{"formula": "(Sm0.5La0.5)2(Zr0.9Ce0.1)2O7 (ceramic, pyrochlore, average over temperature)", "source": "experimental", "thermal conductivity [W/(m K)]": 0.91}
{"formula": "TiO2 (ceramic, 1273 K)", "source": "experimental", "thermal conductivity [W/(m K)]": 3.3}
{"formula": "AgGaTe2 (I-42d, chalcopyrite, 300 K)", "source": "experimental", "thermal conductivity [W/(m K)]": 1}
{"formula": "Rb (polycrystal, 173.2 K)", "source": "experimental", "thermal conductivity [W/(m K)]": 59}